composition & method & optical gap [eV] \\
\hline
Ag2Ga2SiS6 (100 K) & experiment & 2.43 \\
ZnS (film, on glass, 500 C process) & experiment & 3.9 \\
MoO3 (Pnma, film, α, orthorhombic, undoped, nanostructured, spray pyrolysis on glass, UV-Vis transmission) & experiment & 3.34 \\
SiC (R3m, 15R, exciton energy gap, 300 K) & experiment & 2.95 \\
K4Ce2Ta10O30 & experiment & 2.3 \\
SiC (P63mc, 6H, absorption edge) & experiment & 2.9 \\
GeTe2 (film, annealed at 80 °C, partly crystallised, Tauc plot) & experiment & 0.84 \\
Tl2O3 (film, fundamental absorption edge, 298 K) & experiment & 2.1 \\